Laboratory data

Experiments find that Ti (P63/mmc, polycrystal, α, hcp, commercially pure, ASTM Grade 1) has a heat capacity of 25 J/(mol K).
Experiment gives Ge a heat capacity of 23 J/(mol K).
Experiments find that CdI2 (α (C6), 298 K) has a heat capacity of 78 J/(mol K).
Experiments find that CuCl (298 K) has a heat capacity of 49 J/(mol K).
Experiments find that S (mean over 32-212 F, 273 to 373 K) has a heat capacity of 24 J/(mol K).
Experiment gives SiO2 a heat capacity of 44 J/(mol K).
Experiments find that Nb (298 K) has a heat capacity of 24 J/(mol K).
Experiments find that AlCl3 (298 K) has a heat capacity of 92 J/(mol K).
Experiments find that Bi2Te3 (298 K) has a heat capacity of 125 J/(mol K).
Experiments find that Cs2Se (powder, from fit to data measured from 310 K, 298.15 K) has a heat capacity of 76 J/(mol K).
Experiments find that Y (α, 298 K) has a heat capacity of 26 J/(mol K).
Experiments find that NbSi2 (298.15 K) has a heat capacity of 65 J/(mol K).